{"formula": "PH3 (cubic)", "source": "measured", "heat of fusion [kJ/mol]": 1.13}
{"formula": "SnCl2", "source": "measured", "heat of fusion [kJ/mol]": 14.5}
{"formula": "Al2O3 (corundum)", "source": "measured", "heat of fusion [kJ/mol]": 107.5}
{"formula": "TlI (cubic)", "source": "measured", "heat of fusion [kJ/mol]": 14.7}
{"formula": "Ce", "source": "measured", "heat of fusion [kJ/mol]": 5.48}
{"formula": "Ni3B", "source": "measured", "heat of fusion [kJ/mol]": 72.28}
{"formula": "Ba", "source": "measured", "heat of fusion [kJ/mol]": 7.8}
{"formula": "Fe", "source": "measured", "heat of fusion [kJ/mol]": 13.8}
{"formula": "Na3AlF6 (cryolite)", "source": "measured", "heat of fusion [kJ/mol]": 111.8}
{"formula": "InSb", "source": "measured", "heat of fusion [kJ/mol]": 50.66}
{"formula": "Sn", "source": "measured", "heat of fusion [kJ/mol]": 6.8}
{"formula": "KBO2 (trigonal)", "source": "measured", "heat of fusion [kJ/mol]": 23.85}
{"formula": "CuBr", "source": "measured", "heat of fusion [kJ/mol]": 5.1}
{"formula": "Re2O7", "source": "measured", "heat of fusion [kJ/mol]": 61.5}
{"formula": "CaSiO3 (pseudowollastonite)", "source": "measured", "heat of fusion [kJ/mol]": 57.3}
{"formula": "YI3", "source": "measured", "heat of fusion [kJ/mol]": 50}